When Al2O3 (corundum, Fe3+ dopant in Al2O3, for Fe) is measured, the quadrupole splitting is 0.5 mm/s. Researchers measured FeS2 (Pa-3, pyrite, natural sample, for Fe, 298 K) and found that its quadrupole splitting is 0.602 mm/s.